Laboratory data

[measured] Cu0.5Co0.5Fe1.97Gd0.03O4 (powder, spinel, B site, magnetic sextet, for Fe, 298 K): quadrupole splitting = 0.1505 mm/s
[measured] SnCl3(PO2Cl2)(POCl3) (for Sn, 298 K): quadrupole splitting = 0.3 mm/s
[measured] Bi0.665Dy0.035Pb0.3Fe0.85Nb0.15O3 (R3c, ceramic, rhombohedral perovskite, magnetically split sextet 3, Pb(Fe0.5Nb0.5)O3-like site, for Fe, 11 K): quadrupole splitting = 0.365 mm/s
[measured] Li0.5FePS3 (Fe(B) site, reduced iron, for Fe, 298 K): quadrupole splitting = 0.52 mm/s